- Ge (Fd-3m, diamond, highest reported value, Hall, 300 K): hole mobility (measured) 0.18 m²/(V s)
- PbTe (77 K): hole mobility (measured) 2 m²/(V s)
- Mg2Ge (300 K): hole mobility (measured) 0.007 m²/(V s)
- Si (intrinsic, pure): hole mobility (measured) 0.048 m²/(V s)
- Bi (from galvanomagnetic data, along c, 300 K): hole mobility (measured) 0.21 m²/(V s)
- PbSe (300 K): hole mobility (measured) 0.12 m²/(V s)
- InSb (F-43m, ZnS type, approximate value, 300 K): hole mobility (measured) 0.075 m²/(V s)
- Si (1e+16 carriers per cm³, p-type, approximate, read from graph, 298 K): hole mobility (measured) 0.04 m²/(V s)
- Ge (photoexcited holes under room-temperature background radiation, Cu-doped, donors 2.2e14, acceptors 3.0e15 cm-3, Hall, 4 K): hole mobility (measured) 7.1 m²/(V s)
- Si (Fd-3m, diamond cubic, lightly doped): hole mobility (measured) 0.048 m²/(V s)
- InSb: hole mobility (measured) 0.13 m²/(V s)
- AgBr (photoexcited carriers, impurity-limited, sample dependent, Hall, 4.2 K): hole mobility (measured) 2.4 m²/(V s)